Experimental results

| compound | density [g/cm³], lab-measured |
|---|---|
| NbN (ε, hexagonal) | 7.98 |
| MgAl2(SO4)4(H2O)22 (P2, pickeringite, X-ray density from cell) | 1.84 |